Reported measurements

AlAsO4 was studied experimentally, and its bulk modulus equals 36 GPa. As measured, SrF2 (140 K) is found to have a bulk modulus of 73 GPa. As measured, Ta (cubic, 298 K) is found to have a bulk modulus of 189.72 GPa. MnO (isothermal, 298 K) was studied experimentally, and its bulk modulus equals 144 GPa. As measured, MgAl2O4 (polycrystal, cubic, polycrystal average from single-crystal data, 293 K) is found to have a bulk modulus of 195 GPa. As measured, Al2O3 (ceramic, hot-pressed, density 3.92 g/cm3) is found to have a bulk modulus of 250 GPa. PbTe (cubic, 302 K) was studied experimentally, and its bulk modulus equals 40.9 GPa. As measured, HgBa2CuO4 (Hg-1201, optimally doped) is found to have a bulk modulus of 69.4 GPa. As measured, YBa2Cu3O6.93 (powder, refit of the pressure data with free pressure derivative of 28) is found to have a bulk modulus of 115 GPa. Ir (Fm-3m, fcc, 298 K) was studied experimentally, and its bulk modulus equals 373 GPa. As measured, Ti (α) is found to have a bulk modulus of 108.4 GPa. SiO2 (ceramic, density 2.63 g/cm3) was studied experimentally, and its bulk modulus equals 36 GPa. Ar (solid) was studied experimentally, and its bulk modulus equals 2.5 GPa. As measured, Al (isothermal) is found to have a bulk modulus of 72.2 GPa. As measured, AgBr (Fm-3m, rock salt, isothermal, 298 K) is found to have a bulk modulus of 37.8 GPa. La1.8Sr0.2CuO4 (298 K) was studied experimentally, and its bulk modulus equals 160 GPa. As measured, CsBr (from single-crystal elastic constants, 80 K) is found to have a bulk modulus of 17.8 GPa. As measured, LiCl (Fm-3m, NaCl structure, adiabatic, 298 K) is found to have a bulk modulus of 29.7 GPa. As measured, Ca3Al2(SiO4)3 (Ia-3d, grossular garnet, isothermal, 1000 K) is found to have a bulk modulus of 152.3 GPa. As measured, NaBr (Fm-3m, NaCl structure, adiabatic, 298 K) is found to have a bulk modulus of 19.9 GPa. Na (Im-3m, bcc) was studied experimentally, and its bulk modulus equals 7 GPa. AgBr (adiabatic, 298 K) was studied experimentally, and its bulk modulus equals 40.7 GPa. AgGaS2 was studied experimentally, and its bulk modulus equals 66.8 GPa. As measured, SiO2 (P42/mnm, stishovite, adiabatic, derived from shock data) is found to have a bulk modulus of 300 GPa. Fe2O3 (R-3c, polycrystal, hematite, adiabatic, polycrystalline average, 298 K) was studied experimentally, and its bulk modulus equals 207 GPa. As measured, Al2SiO5 (Pnma, sillimanite, 300 K) is found to have a bulk modulus of 171 GPa. NaAlSiO4 (Pnma, calcium ferrite type, K' = 4.1, compression to 40 GPa) was studied experimentally, and its bulk modulus equals 220 GPa. As measured, Mg1.86Fe0.14SiO4 (Pnma, olivine, adiabatic, 298 K) is found to have a bulk modulus of 129.4 GPa. TiC (Fm-3m, NaCl structure, from elastic constants) was studied experimentally, and its bulk modulus equals 242.2 GPa. Cu (80 K) was studied experimentally, and its bulk modulus equals 141.4 GPa. As measured, Ru (hcp) is found to have a bulk modulus of 327 GPa. C (graphite, isothermal, pressure derivative assumed 4) was studied experimentally, and its bulk modulus equals 30.8 GPa.